Reported measurements

formula & method & activation energy of diffusion [eV] \\
\hline
Fe (0.14 at.% Cu, for Cu, 1073 to 1473 K) & experiment & 2.6 \\
CdS (high Cd pressure, via Cd interstitials, for Cd) & experiment & 1.2 \\
Ag (tracer, for In) & experiment & 1.8 \\
GaAs (p-type, Zn-doped 1e19 cm-3, for Mn, 1223 to 1373 K) & experiment & 1.2 \\
AlSb (F-43m, zincblende, for Sb) & experiment & 1.7 \\
Au (self-diffusion, for Au) & experiment & 1.8 \\
Au (fcc, mono-vacancy contribution, two-exponential analysis, for Au) & experiment & 1.8 \\
Si (interstitial diffuser, for Li, 298 to 1623 K) & experiment & 0.66 \\
GaAs (erfc fit to bulk part of profile, near-surface part ignored, for Fe) & experiment & 1.8 \\
InSb (concentration dependence not accounted for, for Cd) & experiment & 1.8 \\
KCl (saturation range, revised value, for Pb) & experiment & 0.91 \\
Ni (Fm-3m, fcc, second term of two-exponential fit, for Ni, 879 to 1673 K) & experiment & 4.2 \\
GaAs (dependent on As pressure, for Mn) & experiment & 2.5 \\
In (for In, 323 to 428 K) & experiment & 0.78 \\
Ta (above 0 C, dilute H, for H) & experiment & 0.14 \\
Cu0.948Zn0.052 (α-brass, for Zn, 1043 to 1193 K) & experiment & 1.7 \\
Si (undoped, vacancy contribution to self-diffusion, for Si) & experiment & 4.4 \\
InAs (for Zn, 873 to 1173 K) & experiment & 0.96 \\
Si (transient-enhanced diffusion after ion implantation, for As) & experiment & 1.8 \\
Fe67Zr33 (amorphous, film, self-diffusion, isotopic multilayer, annealed below 573 K, for Fe) & experiment & 0.38 \\
Ni (for Ge, 939 to 1675 K) & experiment & 2.7 \\
Li2SO4 (fcc, for Li) & experiment & 0.34 \\
SiO2 (amorphous, silica glass, for D2, 298 to 823 K) & experiment & 0.4 \\
Ge (component via neutral Ge vacancies, ion-implanted As, for As, 723 to 823 K) & experiment & 3.4 \\
Ge (for He) & experiment & 0.7 \\
Al (for Al) & experiment & 1.2 \\
SiC (with D0 = 8.0 cm2/s, for Al) & experiment & 6.1 \\